In the laboratory, Au2Cl4 (288 to 298 K) shows a density of 5.1 g/cm³.
In the laboratory, Sr2SnS4 (orthorhombic, calculated from larger X-ray cell) shows a density of 3.66 g/cm³.
In the laboratory, Na3AsO4(H2O)12 (277 K) shows a density of 1.804 g/cm³.
According to lab measurements, CaAl2Si6O16(H2O)5 (C2/m, epistilbite) has a density of 2.2 g/cm³.
In the laboratory, LiCl (Fm-3m, rock salt, X-ray density, 295 K) shows a density of 2.073 g/cm³.
According to lab measurements, Li3Na3Al2F12 (cryolithionite) has a density of 2.774 g/cm³.
In the laboratory, CoSO4 (given as specific gravity) shows a density of 3.71 g/cm³.
According to lab measurements, CaAl2Si7O18(H2O)6 (C2/m, heulandite) has a density of 2.2 g/cm³.
According to lab measurements, Rb2Ce(SO4)3(H2O)2 (298 K) has a density of 3.065 g/cm³.
According to lab measurements, PbS has a density of 7.58 g/cm³.
In the laboratory, CaCO3 (aragonite, specific gravity) shows a density of 2.95 g/cm³.
According to lab measurements, NpO2 (Fm-3m, fluorite) has a density of 11.14 g/cm³.
In the laboratory, Tb2S3 (cubic) shows a density of 6.34 g/cm³.
According to lab measurements, K2PtCl6 has a density of 3.499 g/cm³.
In the laboratory, K (bcc) shows a density of 0.87 g/cm³.
According to lab measurements, VO (cubic, defect NaCl type) has a density of 5.76 g/cm³.
In the laboratory, ThP (Fm-3m, NaCl type, P-deficient, 298 K) shows a density of 8.81 g/cm³.
According to lab measurements, KFe3(SO4)2(OH)6 (jarosite) has a density of 3.1 g/cm³.
According to lab measurements, NaCl (Ag-activated scintillator) has a density of 2.17 g/cm³.
In the laboratory, Fe3Mg(OH)6Cl2 (R-3, kuliginite, measured directly) shows a density of 3.1 g/cm³.
According to lab measurements, ThAl(UO2)7O2(PO4)4(OH)5(H2O)15 (althupite, triclinic, directly measured density) has a density of 3.9 g/cm³.
In the laboratory, HgTe (F-43m, coloradoite, calculated from lattice constant) shows a density of 8.12 g/cm³.
In the laboratory, ZnSe (300 K) shows a density of 5.26 g/cm³.
In the laboratory, Pr shows a density of 6.77 g/cm³.